Values from experiment

compound, source, activation energy of diffusion [kJ/mol]
"Cu (for Hg, 1053 to 1353 K)", experimental, 184
"ZrO2 (for O, 873 to 1273 K)", experimental, 189
Cu3Sn (for Sn), experimental, 80
"Mg1.88Fe0.12SiO4 (olivine, chemical diffusion, for Ni, along b, 1422 to 1507 K)", experimental, 355
"Pb (for Hg, 466 to 573 K)", experimental, 95
"HoPO4 (I41/amd, zircon structure, 3He, synthetic, for He)", experimental, 116
"Cr0.0786Zr0.9214 (polycrystal, for Zr, 1227 to 1516 K)", experimental, 173
"Cu (for Al, 985 to 1270 K)", experimental, 185
"Ag2Te (α, for Ag, 428 to 678 K)", experimental, 11
"RbI (for Xe, 420 to 770 K)", experimental, 90
"Ag0.945Tl0.055 (polycrystal, for Ag, 913 to 1073 K)", experimental, 157
"MgAl2O4 (for O, 1688 to 1933 K)", experimental, 467
"CdS (for Ag, 570 to 770 K)", experimental, 77
"Ti (β, chemical interdiffusion, 0-10 at% V, for V, 1173 to 1573 K)", experimental, 174
"Ni (for C, 973 to 1638 K)", experimental, 167
"Pt (polycrystal, low-energy term of two-exponential fit, for Pt, 773 to 1998 K)", experimental, 254
"Fe (α, for C)", experimental, 76
"Ni (chemical interdiffusion, 0-0.93 at% Mo, for Mo, 1423 to 1673 K)", experimental, 288
"Ti (alpha, for N, 723 to 973 K)", experimental, 224
"Au (Fm-3m, fcc, self-diffusion, for Au)", experimental, 165
"Fe (polycrystal, bcc, for Co, 1073 to 1172 K)", experimental, 234
"Fe (α, for V, 1058 to 1172 K)", experimental, 274
"Fe (volume diffusion, 0-0.04% B, for B, 1223 to 1573 K)", experimental, 88
"Fe (austenite (γ, fcc), for N)", experimental, 169